- PtTe (orthorhombic): superconducting temperature (experimental) 0.59 K
- Tl2Ba2Ca2Cu3O10 (film, laser-deposited on MgO): superconducting temperature (experimental) 110 K
- YS: superconducting temperature (experimental) 2.8 K
- Th (crystalline element): superconducting temperature (experimental) 1.39 K
- HgBa2Ca2Cu3O8 (nominal oxygen content): superconducting temperature (experimental) 133 K
- Tl2Ba2Ca3Cu4O12 (2234, oxygen content nominal): superconducting temperature (experimental) 116 K
- Bi2Sr2CaCu2O8: superconducting temperature (experimental) 96 K
- Rb2CsC60 (fcc): superconducting temperature (experimental) 33 K
- (PbS)1.13TaS2 (misfit layer): superconducting temperature (experimental) 3.08 K
- UPd2Al3 (nominal melt composition UPd2.02Al3.03): superconducting temperature (experimental) 1.9 K
- Mo (bcc): superconducting temperature (experimental) 0.915 K
- Mo0.6Re0.395: superconducting temperature (experimental) 10.6 K
- Tl2Ba2CaCu2O8 (film, Tl-2212, approximate, epitaxial on LaAlO3, sputtered precursor): superconducting temperature (experimental) 108 K
- Tl1.5Ba2Ca2Cu3O9.5 (film, random Tl-1223/2223 intergrowth, onset, x about 0.5, granular film on YSZ): superconducting temperature (experimental) 118 K
- ZrB12: superconducting temperature (experimental) 6.4 K
- GdBa2Cu3O7 (Gd-123, highest reported, oxygen content 7-δ): superconducting temperature (experimental) 94 K